Ge10Ir4Y5 is a metal, with no bandgap. For CeIr3, the bandgap is zero.